Laboratory data

Experiments find that GaAs (F-43m, zincblende, about 540-590 nm where possible) has a refractive index of 4.
Experiment gives MnWO4 (P2/c, at 589 nm, hübnerite, greatest principal value) a refractive index of 2.3.
Experiment gives BaSi2Al2O8 (at 589 nm, uniaxial form, in the basal plane) a refractive index of 1.6.
Experiments find that MgB4O7(H2O)9 (at 589 nm, hungchaoite, least principal value) has a refractive index of 1.4.
Experiments find that SbSI (typical value, least principal value) has a refractive index of 2.7.
Experiments find that C (amorphous, film, at 632 nm, diamond-like carbon, laser-ablated from graphite, 248 nm, 1.4e8 W/cm2, 15-27% sp2) has a refractive index of 2.5.
Experiment gives CdTe (F-43m, at 1435 nm, zincblende) a refractive index of 2.7.
Experiment gives BeAl2O4 (at 589 nm, chrysoberyl, alexandrite, trace Cr, Burma, middle principal value) a refractive index of 1.7.
Experiments find that CdSe (P63mc, at 3390 nm, wurtzite, in the basal plane) has a refractive index of 2.5.
Experiment gives Si (at 193 nm) a refractive index of 0.88.
Experiments find that BN (F-43m, sphalerite, average between LO phonon and gap (n infinity), 298 K) has a refractive index of 2.1.
Experiments find that KBr (at 589 nm, cubic, 298 K) has a refractive index of 1.6.
Experiment gives CsYb(SO4)2(H2O)4 (P21/c, at 665 nm, least principal value) a refractive index of 1.5.
Experiments find that Cr2O3 (film, at 632.8 nm, MOCVD layer under Al2O3, 93.4% dense) has a refractive index of 2.4.
Experiments find that K3Cu3FeO2(SO4)4 (at 589 nm, klyuchevskite, middle principal value) has a refractive index of 1.6.
Experiment gives LiNbO3 (at 435.84 nm, congruently melting composition, in the basal plane, 293 K) a refractive index of 2.4.
Experiment gives KB5O8(H2O)4 (at 600 nm, least principal value) a refractive index of 1.4.
Experiment gives SiO2 (amorphous, at 340 nm, 300 K) a refractive index of 1.5.
Experiments find that K2(UO2)2(VO4)2(H2O)3 (at 589 nm, carnotite, middle principal value) has a refractive index of 1.9.
Experiments find that NaNO3 (at 589 nm, trigonal, in the basal plane, 298 K) has a refractive index of 1.6.
Experiment gives Na0.87Ca0.13Al1.13Si2.87O8 (at 589 nm, plagioclase (oligoclase-albite), natural, An13, greatest principal value) a refractive index of 1.5.
Experiments find that SiO2 (at 10000 nm, quartz, in the basal plane) has a refractive index of 2.7.
Experiment gives SiO2 (at 486 nm, α-quartz, in the basal plane) a refractive index of 1.5.
Experiments find that GaAs (at 900-1080 nm) has a refractive index of 3.6.
Experiment gives Si (Fd-3m, at 3303.3 nm, diamond, 299 K) a refractive index of 3.4.
Experiments find that Ge (at 8000 nm, 298 K) has a refractive index of 4.
Experiment gives ZrSiO4 (I41/amd, at 589 nm, zircon, high zircon, in the basal plane) a refractive index of 1.9.
Experiment gives PbZnSiO4 (at 589 nm, larsenite, least principal value) a refractive index of 1.9.
Experiments find that ZnF2(Pb5(CrO4)3SiO4)2 (at 589 nm, hemihedrite, middle principal value) has a refractive index of 2.3.
Experiment gives RbFe(SO4)2(H2O)12 (at 656 nm, alum, relative to air, 280 to 293 K) a refractive index of 1.5.
Experiments find that Ag2HPO4 (at 589 nm, least principal value) has a refractive index of 1.8.
Experiment gives Mg3Si2O5(OH)4 (Cm, at 589 nm, antigorite, middle principal value) a refractive index of 1.6.